Task: give the experimental result for Zn (adiabatic, 298 K).
Answer: elastic constant C44 38.3 GPa

Task: give the experimental result for SnTe (cubic, 298 K).
Answer: elastic constant C44 11.72 GPa

Q: What elastic constant C44 has been measured for GaSb (302 K)?
A: 44.8 GPa.

Q: What elastic constant C44 has been measured for Ge (Fd-3m, diamond, 300 K)?
A: 67.04 GPa.

Task: give the experimental result for TiO2 (P42/mnm, rutile, 373 K).
Answer: elastic constant C44 123 GPa

Task: give the experimental result for Mg0.94Fe0.06SiO3 (orthorhombic pyroxene, 298 K).
Answer: elastic constant C44 79.7 GPa

Q: What elastic constant C44 has been measured for PbTe (Fm-3m, rock salt, 300 K)?
A: 13.43 GPa.

Task: give the experimental result for Ta (298 K).
Answer: elastic constant C44 81.8 GPa

Task: give the experimental result for Nb (Im-3m, bcc).
Answer: elastic constant C44 29 GPa

Q: What elastic constant C44 has been measured for Fe (α, 298 K)?
A: 116 GPa.

Task: give the experimental result for Mg2SiO4 (α).
Answer: elastic constant C44 66 GPa

Task: give the experimental result for TiO2.
Answer: elastic constant C44 123 GPa

Task: give the experimental result for CoO (298 K).
Answer: elastic constant C44 82.4 GPa

Task: give the experimental result for YNi2B2C (77 K).
Answer: elastic constant C44 64.3 GPa

Q: What elastic constant C44 has been measured for Si (Fd-3m, diamond, adiabatic, 298 K)?
A: 79.619 GPa.

Q: What elastic constant C44 has been measured for Ir (Fm-3m, fcc, 298 K)?
A: 256 GPa.